Laboratory data

Experiments find that SiC (acceptor, first of two levels, simplified model analysis, for Be) has a defect level above the valence band of 0.42 eV. Experiment gives Ge (acceptor, substitutional, 0/- transition, for Cu) a defect level above the valence band of 0.037 eV. Experiment gives GaAs (acceptor, semi-insulating p-type; assigned to Cr3+ but more likely Cr2+, for Cr, 95 K) a defect level above the valence band of 0.77 eV. Experiments find that Si (acceptor, for Al) has a defect level above the valence band of 0.07 eV. Experiment gives Si (deep donor, for Fe-B complex) a defect level above the valence band of 0.1 eV. Experiments find that Ge (acceptor, substitutional, ionization energy, for Al) has a defect level above the valence band of 0.01 eV. Experiment gives Si (charge transition (0/+), for divacancy) a defect level above the valence band of 0.2 eV. Experiment gives GaAs (acceptor, As site, for C) a defect level above the valence band of 0.025 eV.